Measured properties

| composition | activation energy of diffusion [meV], measured |
|---|---|
| Ni (Fm-3m, fcc, for D) | 401 |
| LaNi4AlH4.33 (for H) | 420 |
| Ti1.2Mn1.8H3 (for H) | 225 |
| Cu (Fm-3m, fcc, for D) | 382 |